When Na2O (Na 2p, for Na) is measured, the core-level binding energy is 31 eV.

When NiI2 (Ni 2p3/2, literature value shifted by -0.5 eV to align C 1s reference, for Ni) is measured, the core-level binding energy is 852.9 eV.

When Mg7Si8O22(OH)2 (anthophyllite, 2p, second of two values listed, for Mg) is measured, the core-level binding energy is 50.5 eV.

Researchers measured Pd (3d3/2, for Pd) and found that its core-level binding energy is 340.7 eV.

Researchers measured Na2SeO4 (3p3/2, for Se) and found that its core-level binding energy is 164.6 eV.

Researchers measured Mo (3d5/2, for Mo) and found that its core-level binding energy is 227.8 eV.

Researchers measured Tm (4d, for Tm) and found that its core-level binding energy is 175.4 eV.

When Ni (3s, relative to Fermi level, for Ni) is measured, the core-level binding energy is 110.8 eV.

When Pb (monolayer, 4f7/2, 0.9 ML Pb on Au after 380 C anneal, for Pb) is measured, the core-level binding energy is 136.8 eV.

Researchers measured Na2Al2Si3O10(H2O)2 (natrolite, 2p, for Si) and found that its core-level binding energy is 102.22 eV.

When Bi2O3 (4f7/2, for Bi) is measured, the core-level binding energy is 160 eV.

When Si ((100) face, Si 2p3/2, substrate under 5 nm thermal oxide, for Si) is measured, the core-level binding energy is 99.4 eV.

When WO3 (powder, 1s, lattice oxygen, N,S co-doped, for O) is measured, the core-level binding energy is 530.2 eV.

Researchers measured NaCl (2p3/2, for Cl) and found that its core-level binding energy is 199.1 eV.

When RuO3 (1s, for O) is measured, the core-level binding energy is 530.7 eV.

When B2O3 (surface oxide on worn TiB2, for B) is measured, the core-level binding energy is 191.9 eV.

When Dy (5p, doublet not resolved, for Dy) is measured, the core-level binding energy is 26.3 eV.

When Co (2p3/2, for Co) is measured, the core-level binding energy is 777.8 eV.

Researchers measured Ni0.947Ir0.053 (2p3/2, relative to Fermi level, for Ni) and found that its core-level binding energy is 852.39 eV.

When PrOCl (Pr 3d main peak, before sputtering, C 1s at 284.6 eV, for Pr) is measured, the core-level binding energy is 932.6 eV.

When Cu2ZnSnS4 (2p1/2, for S) is measured, the core-level binding energy is 162.8 eV.

When WO3 (powder, 1s, lower of two fitted peaks, for O) is measured, the core-level binding energy is 530.4 eV.

Researchers measured TiO2 (anatase, O 1s, lattice oxygen, nanotube array, for O) and found that its core-level binding energy is 529.7 eV.

When C3N4 (powder, graphitic (g-C3N4), C 1s, sp2 carbon N-C=N in ring, for C) is measured, the core-level binding energy is 287.9 eV.